Reported measurements

Na0.395K0.07Bi0.465Ba0.07TiO3 (ceramic) by measurement -> ferroelectric Curie temperature 280 °C
Bi3.75Er0.25Ti3O12 (film, bismuth-layered perovskite, at 1 MHz, diffuse transition) by measurement -> ferroelectric Curie temperature 640 °C